| formula | unit cell, measured |
|---|---|
| Sb3Te4GaCl4 (monoclinic) | a = 14.45 Å, b = 4.2 Å, c = 12.9 Å |
| Mg (P63/mmc, phase in as-cast Y-containing Mg-Ni-Cu alloy, 298 K) | a = 3.21 Å, c = 5.21 Å |